Laboratory data

TaC0.65 (γ) by measurement -> resistivity 114 μΩ cm
Cu0.990Zn0.010 (polycrystal, 99 wt% Cu, 293 K) by measurement -> resistivity 1.97 μΩ cm
Ni (99.8% pure) by measurement -> resistivity 7.98 μΩ cm
Lu (along a, 298 K) by measurement -> resistivity 76.6 μΩ cm
Cu0.7059Zn0.2941 (350 K) by measurement -> resistivity 6.67 μΩ cm
Cu (fcc, 293 K) by measurement -> resistivity 1.78 μΩ cm
Co63Fe7Zr6Ta4B20 (amorphous, 298 K) by measurement -> resistivity 193 μΩ cm
Fe75Si10B15 (amorphous, melt-spun wire) by measurement -> resistivity 155 μΩ cm
Fe (chemically pure, 1073 K) by measurement -> resistivity 106 μΩ cm
Ni0.70Co0.30 (77 K) by measurement -> resistivity 4 μΩ cm
V (polycrystal, 873.2 K) by measurement -> resistivity 54 μΩ cm
Rh (conductivity, 273 K) by measurement -> resistivity 4.69 μΩ cm